For Ag0.5In0.5ZnS2, $E_g$ = 1.95 eV. Take the band gap of zinc indium selenide to be 1.82 eV. SrZnSnSe₄'s band gap is around 2.14 eV. Another example is zinc orthogermanate (Zn₂GeO₄), with a band gap of 4.68 eV.